Laboratory data

In the laboratory, Be (293 K) shows a density of 1.851 g/cm³.
In the laboratory, Th3P4 shows a density of 8.59 g/cm³.
In the laboratory, Ca2Al4Si12O32(H2O)10 (P21/m, goosecreekite) shows a density of 2.21 g/cm³.
In the laboratory, P4O10 (R3c, trigonal, metastable molecular) shows a density of 2.3 g/cm³.